Measured properties

[measured] Fe2O3 (P41212, maghemite (γ), tetragonal defect spinel): unit cell = a = 8.34 Å, c = 25.01 Å
[measured] PdH0.607 (β, β-phase at minimal H content, 297 K): unit cell = a = 4.03 Å
[measured] YOs2 (P63/mmc, MgZn2 type (C14)): unit cell = a = 5.31 Å, c = 8.79 Å
[measured] Ag0.671Cd0.329 (extrapolated from slightly higher temperature, 293 K): unit cell = a = 4.16 Å
[measured] Fe4N (γ' (cubic)): unit cell = a = 3.8 Å
[measured] YbRh1.4Sn4.6 (Pm-3n, Pr3Rh4Sn13 type): unit cell = a = 9.68 Å
[measured] K2CaNi(NO2)6 (J2_1 or related type): unit cell = a = 10.34 Å
[measured] MgH2 (γ, α-PbO2 type, metastable, formed at 80 kbar): unit cell = a = 4.53 Å, b = 5.44 Å, c = 4.93 Å